In the laboratory, Si (mean of several published measurements, for Sn) shows an activation energy of diffusion of 4.22 eV.

In the laboratory, Si (neutral-vacancy component only, for Ga) shows an activation energy of diffusion of 3.39 eV.

According to lab measurements, Si (interstitial Cu, corrected for pairing with acceptors, for Cu) has an activation energy of diffusion of 0.15 eV.

In the laboratory, Ti (Im-3m, β, above about 1200 C, for V) shows an activation energy of diffusion of 2.6669 eV.

According to lab measurements, Si (intrinsic, inert-ambient term, for P) has an activation energy of diffusion of 3.61 eV.

According to lab measurements, Fe (for N, 748 to 898 K) has an activation energy of diffusion of 0.78924 eV.

According to lab measurements, SiC (with D0 = 0.2 cm2/s, for Al) has an activation energy of diffusion of 4.9 eV.

In the laboratory, LiNaSO4 (bcc, for Na) shows an activation energy of diffusion of 0.64 eV.

According to lab measurements, CdSe (Se-saturated crystals, for Se, 973 to 1273 K) has an activation energy of diffusion of 1.55 eV.

In the laboratory, ZnSe (Se-saturated, for Se, 1133 to 1293 K) shows an activation energy of diffusion of 2.6 eV.

In the laboratory, LiNbO3 (effective, proton exchange in benzoic acid, for H, along a) shows an activation energy of diffusion of 0.871 eV.

According to lab measurements, W (Im-3m, bcc, for W) has an activation energy of diffusion of 6.08 eV.

In the laboratory, Si0.75Ge0.25 (for Si, 1143 to 1498 K) shows an activation energy of diffusion of 4.77 eV.

In the laboratory, YBa2Cu3O6.4 (powder, water vapor uptake at 2.3 kPa, OH- diffusion assumed, accompanied by structural change, for OH, 404 to 446 K) shows an activation energy of diffusion of 0.51 eV.

According to lab measurements, Si (singly negative vacancy component, for Sb) has an activation energy of diffusion of 4.08 eV.

In the laboratory, NaCl (intrinsic, high-temperature region, for Na) shows an activation energy of diffusion of 1.8 eV.